Reported measurements

Researchers measured TiB2 and found that its Vickers hardness is 33 GPa.
Researchers measured TiB2 (P6/mmm, C32) and found that its Vickers hardness is 34 GPa.
Researchers measured BN (F-43m, cubic) and found that its Vickers hardness is 47 GPa.
When NaCl ((100) face, quasi-static loading) is measured, the Vickers hardness is 0.17 GPa.
Researchers measured Nb2SnC (polycrystal) and found that its Vickers hardness is 3.8 GPa.
When C ((100) face, diamond) is measured, the Vickers hardness is 130 GPa.
When Pt is measured, the Vickers hardness is 0.35 GPa.
Researchers measured ZrC (ceramic) and found that its Vickers hardness is 27 GPa.
When WNbMoTa (bcc, as-cast, near-equiatomic) is measured, the Vickers hardness is 4.5 GPa.
When CaSO4(H2O)2 (gypsum) is measured, the Vickers hardness is 0.35 GPa.
When Si ((110) face) is measured, the Vickers hardness is 11 GPa.
Researchers measured Ti2AlC (film, cold-sprayed coating, 1 N load) and found that its Vickers hardness is 3.7 GPa.
Researchers measured SnO2 and found that its Vickers hardness is 6.5 GPa.
When Al2O3 (polycrystal, approximate, 0.05-0.1 kg load, 1073 K) is measured, the Vickers hardness is 6 GPa.
Researchers measured Ce0.12Zr0.88O2 (ceramic, tetragonal, typical value, 12 mol% CeO2 TZP) and found that its Vickers hardness is 7 GPa.
When Nb (polycrystal, as-sintered bar, before cold rolling) is measured, the Vickers hardness is 0.8 GPa.